Measurements on Ge (acceptor, second level, for Be) yield a defect level above the valence band of 0.06 eV.
By experiment, one obtains for Ge (acceptor, Sb-compensated, for Cu) a defect level above the valence band of 0.04 eV.
By experiment, one obtains for Si (metastable defect, for interstitial Fe-substitutional Ga pair) a defect level above the valence band of 0.14 eV.
By experiment, one obtains for InP (acceptor, isolated substitutional, for Cr) a defect level above the valence band of 0.96 eV.
Measurements on SiC (P63mc, 6H, acceptor, thermal ionisation, for B) yield a defect level above the valence band of 0.39 eV.
By experiment, one obtains for Si (acceptor ionisation energy, for In) a defect level above the valence band of 0.16 eV.
By experiment, one obtains for AgGaS2 (I-42d, acceptor, Fe3+, for Fe, 20 to 300 K) a defect level above the valence band of 0.46 eV.
By experiment, one obtains for GaN (P63mc, wurtzite, acceptor, Ga site, for Hg) a defect level above the valence band of 0.41 eV.
By experiment, one obtains for Ge (acceptor, low concentration, for Ga) a defect level above the valence band of 0.011 eV.
By experiment, one obtains for GaAs (film, hole trap, LPE-grown, for Fe-related defect complex) a defect level above the valence band of 0.72 eV.
Measurements on Si (hole trap, p-type, Mo added to melt, for Mo) yield a defect level above the valence band of 0.31 eV.
By experiment, one obtains for GaAs (acceptor, for Cu) a defect level above the valence band of 0.14 eV.
By experiment, one obtains for GaAs (acceptor, As site, for Ge) a defect level above the valence band of 0.04 eV.
Measurements on GaAs (simple acceptor, ionization energy, for Mg) yield a defect level above the valence band of 0.03 eV.
Measurements on GaAs (acceptor, Cu-related centre of unknown symmetry, for Cu) yield a defect level above the valence band of 0.45 eV.